## TiSe (P63/mmc, NiAs type)
Experimental results
unit cell: a = 3.566 Å, c = 6.232 Å

## HgSe (F-43m, zincblende, 300 K)
Experimental results
unit cell: a = 6.086 Å

## Ba3UMnSe6 (R-3c, K4CdCl6 type)
Experimental results
unit cell: a = 12.456 Å, c = 14.135 Å

## NaNbO3 (Phase P)
Experimental results
unit cell: a = 5.57 Å, b = 15.52 Å, c = 5.51 Å

## Zr2N0.86 (P-3m1, α', anti-CdI2 type)
Experimental results
unit cell: a = 3.264 Å, c = 5.299 Å

## PbCO3 (aragonite type)
Experimental results
unit cell: a = 8.468 Å, b = 6.146 Å, c = 5.166 Å

## Cu9Gd2
Experimental results
unit cell: a = 5 Å, c = 13.9 Å

## BaPd2As2 (I4/mmm, high-temperature form, ThCr2Si2 type)
Experimental results
unit cell: a = 4.486 Å, c = 10.315 Å

## Nb2O5 (I4/mmm, M, 298 K)
Experimental results
unit cell: c = 3.84 Å

## KCuF3 (I4/mcm, tetragonal perovskite, 295 K)
Experimental results
unit cell: a = 5.855 Å, c = 7.846 Å

## Cr7C3 (hexagonal)
Experimental results
unit cell: a = 14.01 Å, c = 4.53 Å

## InFeZn8O11 (P63/mmc, (1,8)-type)
Experimental results
unit cell: a = 3.276 Å, c = 53.75 Å

## Li1.06Ni0.5Co0.2Mn0.3O2 (R-3m, powder, synthesised at 900 C)
Experimental results
unit cell: a = 2.871 Å, c = 14.238 Å

## K2Si4O9 (high-pressure phase K2SiSi3O9)
Experimental results
unit cell: a = 6.612 Å, c = 9.51 Å

## P4W12O44
Experimental results
unit cell: a = 5.293 Å, b = 6.56 Å, c = 23.549 Å

## NaZr2P3O12 (R-3c, rhombohedral NASICON)
Experimental results
unit cell: a = 8.815 Å, c = 22.746 Å

## W2C (hcp, 298 K)
Experimental results
unit cell: a = 2.985 Å, c = 4.716 Å

## ThMn2Ge2 (I4/mmm, ThCu2Si2 type, 293 K)
Experimental results
unit cell: a = 4.085 Å, c = 10.924 Å

## BaCe0.9Gd0.1O3 (powder, orthorhombically distorted perovskite, pseudocubic cell parameter, oxygen content 3-delta)
Experimental results
unit cell: a = 4.396 Å

## Gd3Zn2GaGe2O12 (Ia-3d, garnet)
Experimental results
unit cell: a = 12.464 Å

## Cu2CdSnS4 (tetragonal)
Experimental results
unit cell: a = 5.582 Å

## Cd0.0489Sn0.9511 (P6/mmm, β, simple hexagonal, 449 K)
Experimental results
unit cell: a = 3.233 Å, c = 3.002 Å

## HoBa2Cu3O7 (orthorhombic 123)
Experimental results
unit cell: b = 3.883 Å

## UN1.75 (cubic)
Experimental results
unit cell: a = 10.636 Å

## VN (Fm-3m, NaCl type)
Experimental results
unit cell: a = 4.13 Å

## GaSbO4 (P42/mnm, rutile)
Experimental results
unit cell: a = 4.599 Å, c = 3.036 Å

## Pd2As (P-62m, β, Fe2P type (C22))
Experimental results
unit cell: a = 6.62 Å, c = 3.6 Å

## Bi2Sr2Ca2Cu3O10 (Bi-2223, oxygen content slightly off stoichiometric)
Experimental results
unit cell: c = 37.009 Å

## Mn (γ, tetragonal, face-centred cell, Z = 4)
Experimental results
unit cell: a = 3.774 Å

## Ba2ScAlO5 (P63/mmc, alpha)
Experimental results
unit cell: a = 5.773 Å, c = 14.53 Å

## Mn4Al11 (δ, triclinic aP15, triclinic primitive cell)
Experimental results
unit cell: a = 5.092 Å, b = 8.862 Å, c = 5.047 Å

## Pb4SeBr6 (orthorhombic)
Experimental results
unit cell: a = 4.36 Å, b = 9.72 Å, c = 15.78 Å